Experimental results

composition, source, Vickers hardness [GPa]
"Rh (99.6% pure, vacuum annealed 1.5 h at 1600 C, 293 K)", measured, 1.25
HfC, measured, 29.1
"GaN ((0001) face, load 0.5-3 N, Ga and N faces, 298 K)", measured, 10.8
TiB2, measured, 24.4
"Al2O3 (ceramic, 0.5 kg load, hot pressed, 100% dense)", measured, 18.7
"(ZrO2)0.972(Y2O3)0.028 (ceramic, tetragonal, 99.6% dense, sintered at 1500 C, minor cubic phase)", measured, 14.4
Th (fcc), measured, 0.35
"TiC (ceramic, spark plasma sintered at 1650 °C, 97.9% dense)", measured, 28
HfB2, measured, 29
"Al20Li20Mg10Sc20Ti30 (P63/mmc, polycrystal, hcp, nanocrystalline (26 nm grains), mechanically alloyed compacted powder, annealed 500 C 1 h, 50 g load)", measured, 4.9
Si3N4 (α), measured, 20
"Ga2Se3 (α, 50 g load)", measured, 3.16
"Zr0.25Hf0.75NiSn0.975Bi0.025 (polycrystal, half-Heusler, hot-pressed)", measured, 5.5
"Si3N4 (ceramic, 1 kg load, sintered with alumina, titania and yttria additives, 298 K)", measured, 16.2
"Lu3Al5O12 (ceramic, garnet, transparent, spark plasma sintered)", measured, 17
"PbZn0.1Nb0.2Zr0.329Ti0.371O3 (ceramic, perovskite, 0.65 um grain size)", measured, 5
Si ((110) face), measured, 11
"Bi0.5Sb1.5Te3 (polycrystal, ball milled, spark plasma sintered, grain size about 0.5 um)", measured, 0.82
"SiC (F-43m, β, cubic)", measured, 28
"Bi0.5Sb1.5Te3 (polycrystal, melt spun, plasma activated sintered)", measured, 0.4
"Ge (Fd-3m, diamond)", measured, 7.2
Ag, measured, 0.26
Y2O3, measured, 6.8
"TiN (ceramic, 99% dense, grain size 140 nm)", measured, 23.2
"GaAs ((100) face, 7e+17 carriers per cm³, n-type doped, load 50 gf, 298 K)", measured, 6.9
"TiB2 (ceramic, hot-pressed at 1800 C, >97% dense, 9.8 N load, 296 K)", measured, 26
"ZnO(Al2O3)3 (ceramic, 100 g load)", measured, 13
Nb (1473 K), measured, 0.1569
"Al5BO9 (ceramic, 99% dense)", measured, 10.8
"CoCrFeNi (film, fcc, HVOF thermally sprayed coating, 300 g load)", measured, 4.5
"ReB2 (P63/mmc, ReB2 type)", measured, 39.3
AlN (polycrystal), measured, 9.2